composition & method & density [g/cm³] \\
\hline
BaSeS2O6(H2O)2 (orthorhombic) & experiment & 3.05 \\
Ca5Al2Sb6 (Pbam, Ca5Ga2As6 type, directly measured density, not X-ray) & experiment & 4.26 \\
YAlO3 (Ce-doped) & experiment & 5.37 \\
Ce (β, 293 K) & experiment & 6.688 \\
GaSe (hexagonal) & experiment & 5.01 \\
BaClI (Eu-doped) & experiment & 4.6 \\
CuS (covellite, approximate specific gravity of mineral) & experiment & 4.6 \\
TiO2 (P42/mnm, rutile) & experiment & 4.245 \\
CdI2 (α, C6) & experiment & 5.67 \\
HgTlAsS3 (christite, calculated from the unit cell) & experiment & 6.37 \\
MgB3O3(OH)5(H2O)5 (P-1, kurnakovite, calculated from X-ray cell) & experiment & 1.855 \\
Ca(OH)2 (P-3m1, portlandite) & experiment & 2.24 \\
Al (Fm-3m, fcc, 293 K) & experiment & 2.702 \\
RbI (220 K) & experiment & 3.585 \\
Li2SrGeS4 (tetragonal, calculated from X-ray cell) & experiment & 3.027 \\
TiB2 (P6/mmm, AlB2 type, theoretical, from lattice) & experiment & 4.52 \\
KCaCl3 (Pnma, chlorocalcite, calculated from unit cell) & experiment & 2.155 \\
HgS (cinnabar, mineral, rounded specific gravity) & experiment & 8 \\
Al2O3 (sapphire, fibre) & experiment & 3.96 \\
CuI (cubic) & experiment & 5.6 \\
NH4MnO4 (Pnma, 298 K) & experiment & 2.22 \\
Pt0.949Ir0.051 (293 K) & experiment & 21.5 \\
Fe2(SO4)3(H2O)9 (R-3, paracoquimbite) & experiment & 2.115 \\
NH4NO3 (orthorhombic, 298 K) & experiment & 1.7 \\